Researchers measured RbI (at T about half the Debye temperature, calorimetric) and found that its Debye temperature is 115 K.
Researchers measured Ta0.84W0.16 (Im-3m, A2 (bcc), low-temperature limit, calorimetric) and found that its Debye temperature is 265 K.
When Tb is measured, the Debye temperature is 170 K.
When KCl (low-temperature limit, calorimetric) is measured, the Debye temperature is 235 K.
When C4KHg (graphite intercalation compound) is measured, the Debye temperature is 269 K.
Researchers measured Mg (from low-temperature heat capacity, calorimetric) and found that its Debye temperature is 410 K.
Researchers measured Be (hcp, moderate-temperature value) and found that its Debye temperature is 1000 K.
Researchers measured Al (from elastic intensity versus temperature, diffraction) and found that its Debye temperature is 387 K.
When Mo (zero-temperature value, extrapolated from 4 K, elastic) is measured, the Debye temperature is 474.53 K.
Researchers measured Lu (298 K) and found that its Debye temperature is 166 K.
Researchers measured CaO and found that its Debye temperature is 680 K.
When Au (Grüneisen-Bloch, from a third of the characteristic temperature up to it, resistivity) is measured, the Debye temperature is 200 K.
Researchers measured NaCl (from sound speed, elastic) and found that its Debye temperature is 320 K.
Researchers measured Os (Grüneisen-Bloch, from a third of the characteristic temperature up to it, resistivity) and found that its Debye temperature is 340 K.
When TiO2 (low-temperature limit, calorimetric) is measured, the Debye temperature is 760 K.
When Mo (Im-3m, bcc, approximate) is measured, the Debye temperature is 464 K.